Measured properties

[measured] Pa (α, bct, 300 K): density = 15400 kg/m³
[measured] LiH (7Li isotope, 298 K): density = 783 kg/m³
[measured] Th2N3 (P-3m1, hexagonal, La2O3 type): density = 10400 kg/m³
[measured] Mg (hcp, solid at the melting point, 924 K): density = 1660 kg/m³
[measured] P4O10 (298 K): density = 2300 kg/m³
[measured] C (not diamond, 293 K): density = 2250 kg/m³
[measured] Sr2FeMoO6 (P4/mmm, double perovskite): density = 5710 kg/m³
[measured] InCl (298 K): density = 4180 kg/m³
[measured] LiOH (solid near melting temperature): density = 1420 kg/m³
[measured] Ne (fcc): density = 1440 kg/m³
[measured] SrBr2(H2O)6 (298 K): density = 2390 kg/m³
[measured] Fe (solid near melting point): density = 7210 kg/m³